Laboratory data

Na2CsC60 (fcc, sample 2 of 2, nominal composition) by measurement -> superconducting temperature 14 K
YBa2Cu4O8 (polycrystal, 1-2-4) by measurement -> superconducting temperature 83 K
Nb3Zr (alloy, 3Nb-Zr) by measurement -> superconducting temperature 11 K
Ba0.6K0.4BiO3 (x approximately 0.4, highest Tc in the system) by measurement -> superconducting temperature 30 K
YBa2Cu3O7 (film, electrodeposited on ZrO, oxygen content nominal) by measurement -> superconducting temperature 91 K
Bi2Sr2CaCu2O8 (film, 2212, zero resistance, sputtered at 200 C and annealed) by measurement -> superconducting temperature 70 K
LaFe0.94Zn0.06AsO0.95F0.05 (resistive midpoint, nominal composition) by measurement -> superconducting temperature 22.7 K
Tl2Ba2CuO6 (ceramic, oxygen-deficient, annealed 870 K in N2 and quenched) by measurement -> superconducting temperature 85 K
TbFeAsO0.85 (P4/nmm, polycrystal) by measurement -> superconducting temperature 42.5 K
ThC1.35 (I-43d, sesquicarbide, Pu2C3 type) by measurement -> superconducting temperature 4.1 K
TaV2 (P63/mmc, MgZn2 type, high-temperature phase, highest value reached) by measurement -> superconducting temperature 10 K
IrMo3Nb3Pt (Pm-3n, A15) by measurement -> superconducting temperature 6.13 K
YBa2Cu3O7 (optimally doped, oxygen content 7-delta, 0.26% Zn and 0.4% Mg substituted on planar Cu sites) by measurement -> superconducting temperature 82 K
ScOs2 by measurement -> superconducting temperature 4.6 K
URu2Si2 (body-centred tetragonal) by measurement -> superconducting temperature 1.4 K
La0.3Ce0.3Pr0.2Nd0.1Sm0.1OBiS2 (LaOBiS2 type) by measurement -> superconducting temperature 3.4 K
LaO0.9F0.2FeAs by measurement -> superconducting temperature 28.5 K
PtTh (B_f) by measurement -> superconducting temperature 0.44 K
Nb3Rh0.02Au0.98 (Pm-3n, Cr3Si type) by measurement -> superconducting temperature 11.9 K
Mo24Re20Ru30Pd12Pt14 (P63/mmc, hcp) by measurement -> superconducting temperature 2.22 K
Ru3Si2Th (LaRu3Si2 type) by measurement -> superconducting temperature 3.98 K
Hg (solid, zero magnetic field) by measurement -> superconducting temperature 4.2 K
YBa2Cu3O7 (oxygen-deficient O7-delta, delta not stated; transition width 2 K) by measurement -> superconducting temperature 90 K
Tl0.90Ba1.2La0.8CuO4.75 (polycrystal, after O2 annealing at 350 C) by measurement -> superconducting temperature 28 K